As measured, Nb79.7Sn6.1Al2.0Ge12.2 (Pm-3n, Cr3Si type) is found to have a superconducting temperature of 7.2 K.